{"formula": "ThO2 (ceramic, sintered, 3-7% porosity, 1273 K)", "source": "measured", "thermal conductivity [W/(m K)]": 2.9}
{"formula": "Na (solid)", "source": "measured", "thermal conductivity [W/(m K)]": 134}
{"formula": "Nb (normal state, RRR = 33, 20 K)", "source": "measured", "thermal conductivity [W/(m K)]": 85}
{"formula": "KCr(SO4)2(H2O)12 (typical, depends on purity and specimen size, 1 K)", "source": "measured", "thermal conductivity [W/(m K)]": 3.2}